Reported measurements

V3N (300 to 1373 K) | measured | linear thermal expansion coefficient 8.1 10⁻⁶/K
Sn (I41/amd, β (white tin), along c, 473 K) | measured | linear thermal expansion coefficient 40.4 10⁻⁶/K
LaBa0.5Sr0.25Ca0.25Co2O5 (ceramic, A-site ordered double perovskite, tetragonal, oxygen content 5+delta, includes expansion from oxygen loss, 303 to 1123 K) | measured | linear thermal expansion coefficient 20 10⁻⁶/K
H2O (P63/mmc, ice Ih, 243.15 K) | measured | linear thermal expansion coefficient 49 10⁻⁶/K
Ba2NaNb5O15 (along c, 673 to 723 K) | measured | linear thermal expansion coefficient -17 10⁻⁶/K
Mn3O4 (spinel) | measured | linear thermal expansion coefficient 8.8 10⁻⁶/K
NaF (468 K) | measured | linear thermal expansion coefficient 35.9 10⁻⁶/K
TiO2 | measured | linear thermal expansion coefficient 7.5 10⁻⁶/K
Pb (commercial purity (chemical lead), 291 to 373 K) | measured | linear thermal expansion coefficient 29.3 10⁻⁶/K
(ZrO2)0.98(Y2O3)0.02 (ceramic, 2 mol% Y2O3) | measured | linear thermal expansion coefficient 10.1 10⁻⁶/K
Zn (P63/mmc, hcp, in the basal plane, 293 K) | measured | linear thermal expansion coefficient 15 10⁻⁶/K
Eu2O3 (cubic) | measured | linear thermal expansion coefficient 7.02 10⁻⁶/K
Al (polycrystal, commercial-purity wire, 293 to 373 K) | measured | linear thermal expansion coefficient 23 10⁻⁶/K
HfC (face-centered cubic) | measured | linear thermal expansion coefficient 6.59 10⁻⁶/K
Te (along c, 100 K) | measured | linear thermal expansion coefficient -4.2 10⁻⁶/K
HfMg(WO4)3 (orthorhombic, above 400 K, along b) | measured | linear thermal expansion coefficient 4.4 10⁻⁶/K
ZrScMo2VO12 (orthorhombic, Pbcn setting, along c) | measured | linear thermal expansion coefficient -7.05 10⁻⁶/K
Mg2Al4Si5O18 (ceramic, cordierite, 773 K) | measured | linear thermal expansion coefficient 3.5 10⁻⁶/K
Tb (α, along c, 298 K) | measured | linear thermal expansion coefficient 12.4 10⁻⁶/K
TaC0.75 (298 to 1273 K) | measured | linear thermal expansion coefficient 7.12 10⁻⁶/K
Rb (298 K) | measured | linear thermal expansion coefficient 88.1 10⁻⁶/K
Au (commercially pure, 298 K) | measured | linear thermal expansion coefficient 14.2 10⁻⁶/K
BeO (average over axes, (2a+c)/3, 301 to 1022 K) | measured | linear thermal expansion coefficient 8.27 10⁻⁶/K
Pu2C3 (298 K) | measured | linear thermal expansion coefficient 12.9 10⁻⁶/K